Reported measurements

According to lab measurements, Ga3Na2Sb3 has a unit cell of a = 26.89 Å, b = 4.283 Å, c = 7.236 Å.

According to lab measurements, TiO2 (I41/amd, anatase) has a unit cell of a = 3.777 Å, c = 9.501 Å.

According to lab measurements, Ca5(PO4)3(OH) (polycrystal, hydroxyapatite) has a unit cell of a = 9.42 Å, c = 6.87 Å.

According to lab measurements, CrCl3 (D0_4, trigonal) has a unit cell of c = 17.3 Å.